Reported measurements

compound, source, elastic constant C33 [GPa]
Be3Al2Si6O18 (beryl), lab-measured, 280
TeO2 (paratellurite), lab-measured, 106
"U (alpha, 293 K)", lab-measured, 268
Cd (298 K), lab-measured, 51
Ga, lab-measured, 136
"Si3N4 (ceramic, β, single-crystal constants from X-ray elastic constants via Kröner model, pressureless sintered)", lab-measured, 503
"Hf (P63/mmc, hcp)", lab-measured, 197
"RbH2PO4 (I-42d, tetragonal, 293 K)", lab-measured, 53